Experiments find that NdMnSi2 (Cmcm, TbFeSi2 type, for Mn) has an ordered moment of 2.29 μB.
Experiments find that Ba5Co5FO13 (10H, central octahedral Co3+ site of triplet, approximate, for Co) has an ordered moment of 0.24 μB.
Experiments find that La2CuO4 (Cmce, orthorhombic Cmca, for Cu) has an ordered moment of 0.4 μB.
Experiments find that Dy2Co7B3 (1a site, for Dy, 2 K) has an ordered moment of 9.4 μB.
Experiments find that FeGe (C2/m, monoclinic (CoGe type), 2a site, average over incommensurate modulation, for Fe, 20 K) has an ordered moment of 0.98 μB.
Experiment gives NiS2 (vaesite, second configuration, appearing below 30 K, for Ni) an ordered moment of 0.6 μB.
Experiment gives La2CuO4.03 (nearly stoichiometric AF phase in phase-separated crystal, overall oxygen excess about 0.03, for Cu, 10 K) an ordered moment of 0.3 μB.
Experiment gives Fe3Al (ordered bcc, Fe site with four Fe and four Al neighbours, for Fe) an ordered moment of 1.46 μB.
Experiments find that RbFeF3 (perovskite, for Fe) has an ordered moment of 4.3 μB.
Experiment gives CuNMn3 (tetragonal, Mn III site, approximate, for Mn) an ordered moment of 1.12 μB.
Experiment gives Nd3Co11B4 (P6/mmm, 2e site, for Nd, 2 K) an ordered moment of 1.7 μB.
Experiment gives U2N2S (P-3m1, for U, 4.2 K) an ordered moment of 1.3 μB.
Experiments find that Er3Ga5O12 (garnet, extrapolated to 0 K, for Er) has an ordered moment of 5.9 μB.
Experiment gives PrTiO3 (for Pr, 7 K) an ordered moment of 1.35 μB.
Experiment gives Mn (I-43m, α, site IV, for Mn, 4.4 K) an ordered moment of 0.2 μB.
Experiments find that UPdIn (P-62m, ZrNiAl type, for U, along c) has an ordered moment of 1.5 μB.
Experiment gives KCuF3 (polytype d, for Cu) an ordered moment of 0.48 μB.
Experiments find that YBa2Cu3O6.35 (plane Cu2 site, saturation value, for Cu, in the basal plane) has an ordered moment of 0.5 μB.
Experiments find that BaCoF4 (for Co, 4.7 K) has an ordered moment of 3.4 μB.